Values from experiment

Si (low dopant concentration, for Sb, 1473 to 1673 K) was studied experimentally, and its diffusion prefactor D0 equals 13 cm²/s.
As measured, Fe (Im-3m, bcc, for C) is found to have a diffusion prefactor D0 of 2.2 cm²/s.